Measured properties

[experimental] B5H9: heat of fusion = 1.5 kcal/mol
[experimental] H2O (ice, at 0 C): heat of fusion = 1.4 kcal/mol
[experimental] LiI: heat of fusion = 3.5 kcal/mol
[experimental] K: heat of fusion = 0.56 kcal/mol
[experimental] Zn: heat of fusion = 1.8 kcal/mol
[experimental] KO2: heat of fusion = 3 kcal/mol
[experimental] KNO3: heat of fusion = 2.6 kcal/mol
[experimental] WOF4: heat of fusion = 2.3 kcal/mol
[experimental] SnCl2: heat of fusion = 3 kcal/mol
[experimental] K: heat of fusion = 0.55 kcal/mol
[experimental] Br2 (solid, approximate): heat of fusion = 2.6 kcal/mol
[experimental] Bi (A7): heat of fusion = 2.6 kcal/mol
[experimental] Na2CrO4(H2O)10: heat of fusion = 13 kcal/mol
[experimental] CaBr2: heat of fusion = 7 kcal/mol
[experimental] FeSi: heat of fusion = 17 kcal/mol
[experimental] SrCl2: heat of fusion = 4.1 kcal/mol